Reported measurements

Experiments find that Al2O3 (R-3c, corundum, isothermal) has a bulk modulus of 257 GPa.